Experimental results

Measurements on SnTe3O8 (cubic, incongruent) yield a melting point of 905 °C.

By experiment, one obtains for CsPbI3 a melting point of 481 °C.